Reported measurements

[experimental] K3Li2Nb5O15 (at 632.8 nm, tungsten bronze, r13; Nb-rich crystal, 53.5 mol% Nb2O5): Pockels coefficient = 8 pm/V
[experimental] LiTaO3 (at 633 nm, trigonal, r13): Pockels coefficient = 8.2 pm/V
[experimental] RbTiOAsO4 (at 632.8 nm, r42, unclamped, 298 K): Pockels coefficient = 14.6 pm/V
[experimental] ZnS (F-43m, at 500 nm, sphalerite, r41, unclamped): Pockels coefficient = 1.81 pm/V
[experimental] Li2B4O7 (at 633 nm, r33, unclamped): Pockels coefficient = 3.67 pm/V
[experimental] RbH2AsO4 (largest reported component): Pockels coefficient = 13 pm/V
[experimental] CsNO3 (trigonal, r22): Pockels coefficient = 0.43 pm/V
[experimental] LiTaO3 (point group 3m, r13, 303 K): Pockels coefficient = 5.7 pm/V
[experimental] AgGaS2 (I-42d, at 632.8 nm, chalcopyrite, r63, unclamped): Pockels coefficient = 3 pm/V
[experimental] Ba2NaNb5O15 (r42, clamped): Pockels coefficient = 79 pm/V
[experimental] NaClO3 (at 633 nm, r41 (r123), unclamped, about 10 kHz): Pockels coefficient = 0.4 pm/V
[experimental] InP (F-43m, zincblende, r41, wavelength above 950 nm): Pockels coefficient = 1.3 pm/V
[experimental] NH4H2PO4 (r63, unclamped (low frequency), 298 K): Pockels coefficient = 8.5 pm/V
[experimental] Bi4Ge3O12 (at 632.8 nm, r41): Pockels coefficient = 0.96 pm/V
[experimental] (NH4)H2PO4 (tetragonal (-42m), r41, low frequency (unclamped)): Pockels coefficient = 24.5 pm/V
[experimental] BaTiO3 (perovskite, tetragonal 4mm, r33): Pockels coefficient = 97 pm/V